Laboratory data

As measured, Fe3Pt (Pm-3m, Cu3Au type, ordered state, 0 K) is found to have a saturation moment per atom of 2.24 μB.
NdCo12B6 (R-3m, at 5 T, 5 K) was studied experimentally, and its saturation moment per atom equals 0.404 μB.
Lu2Fe17 was studied experimentally, and its saturation moment per atom equals 1.83 μB.
Gd3Fe28.4V0.6H6.9 (C2/m, powder, 4.2 K) was studied experimentally, and its saturation moment per atom equals 1.01 μB.
MnAu2 (tetragonal, field-induced ferromagnetic state, extrapolated to infinite field and 0 K, 0 K) was studied experimentally, and its saturation moment per atom equals 1.16 μB.
As measured, Fe3P is found to have a saturation moment per atom of 1.35 μB.
Sr1.9Eu0.1FeMoO6 (Fm-3m, cubic double perovskite, 18.78% Fe/Mo antisite defects, 100 K) was studied experimentally, and its saturation moment per atom equals 0.245 μB.
As measured, Fe is found to have a saturation moment per atom of 2.23 μB.
As measured, Y3Fe5O12 (Ia-3d, garnet, absolute saturation moment) is found to have a saturation moment per atom of 0.235 μB.
Mn3Ga (Fm-3m, film, cubic D0_3, on V-buffered MgO, possible atomic disorder, 300 K) was studied experimentally, and its saturation moment per atom equals 0.133 μB.
As measured, AmFe2 (Fd-3m, C15 Laves (MgCu2 type)) is found to have a saturation moment per atom of 1.03 μB.
DyPd2Si (Pnma, Fe3C type) was studied experimentally, and its saturation moment per atom equals 1.84 μB.
Mg1.2Fe1.7Sb0.1O4 (Fd-3m, polycrystal, spinel) was studied experimentally, and its saturation moment per atom equals 0.241 μB.
Ni0.981Mo0.019 (extrapolated to 0 K) was studied experimentally, and its saturation moment per atom equals 0.51 μB.
BaFe12O19 (P63/mmc, magnetoplumbite) was studied experimentally, and its saturation moment per atom equals 0.625 μB.
As measured, Co2CrAl (Fm-3m, L2_1) is found to have a saturation moment per atom of 0.388 μB.
As measured, Gd3Fe4.9Zn0.1O11.9F0.1 (Ia-3d, garnet) is found to have a saturation moment per atom of 0.815 μB.
As measured, Fe3O4 (Fd-3m, inverse spinel, extrapolated to 0 K from magnetization above 120 K) is found to have a saturation moment per atom of 0.581 μB.
MnCo0.96Zr0.04Ge (P63/mmc, polycrystal, Ni2In type, 5 K) was studied experimentally, and its saturation moment per atom equals 0.833 μB.
As measured, Fe0.7Co0.3 (approximate composition) is found to have a saturation moment per atom of 2.5 μB.
As measured, Y2Fe17 is found to have a saturation moment per atom of 1.73 μB.
As measured, Er (ferromagnetic moment near 0 K, easy axis, along 30° to c, 0 K) is found to have a saturation moment per atom of 9.1 μB.
BaFe12O19 (hexagonal ferrite) was studied experimentally, and its saturation moment per atom equals 0.625 μB.
Fe2VO4 (spinel, 4 K) was studied experimentally, and its saturation moment per atom equals 0.109 μB.